Measured properties

Experiments find that I (orthorhombic) has a density of 4.92 g/cm³. Experiment gives FeCl3 (hexagonal, 298 K) a density of 2.9 g/cm³. Experiment gives NH4Cl (solid, 230 K) a density of 1.5564 g/cm³. Experiment gives (NH4)2Ce(NO3)6 a density of 2.49 g/cm³. Experiments find that NaOH(H2O)1 (Pbca, orthorhombic) has a density of 1.72 g/cm³. Experiment gives Fe (Im-3m, bcc (ferrite, α), ferrite, up to 0.02% C in solution) a density of 7.88 g/cm³. Experiment gives BaHgGeSe4 (orthorhombic, calculated from lattice parameters, 153 K) a density of 5.812 g/cm³. Experiment gives PbAs2O4 (298 K) a density of 5.85 g/cm³. Experiment gives BaMn2FeO(Si2O7)(OH) (C2/c, ericssonite, from X-ray cell) a density of 4.38 g/cm³. Experiment gives Co2.33Sb0.67O4 (Fd-3m, spinel) a density of 6.04 g/cm³. Experiments find that MgSiO3 has a density of 3.16 g/cm³. Experiment gives NaAlSi3O8 (P-1, albite, specific gravity of mineral) a density of 2.62 g/cm³. Experiment gives Na2Fe5Si8O22(OH)2 (riebeckite) a density of 3.4 g/cm³. Experiments find that Ge (298 K) has a density of 5.307 g/cm³. Experiment gives Ca2Pb3(AsO4)3Cl (hedyphane, average value for the mineral) a density of 5.81 g/cm³. Experiment gives ZrO2 a density of 5.76 g/cm³. Experiments find that Li (Im-3m, bcc, 273 K) has a density of 0.5 g/cm³. Experiments find that Cu3Se2 (P-421m, umangite, X-ray density) has a density of 6.59 g/cm³. Experiment gives Th(AsO3)4 (α, orthorhombic, calculated from measured lattice constants) a density of 4.39 g/cm³. Experiment gives V2O5 a density of 3.34 g/cm³. Experiments find that Hf has a density of 13.07 g/cm³. Experiments find that Zn3As2 (I41cd, α) has a density of 5.578 g/cm³. Experiments find that Zn4Sb3 (β) has a density of 6.2 g/cm³. Experiment gives Cu2SrGeS4 (trigonal, experimental density) a density of 4 g/cm³.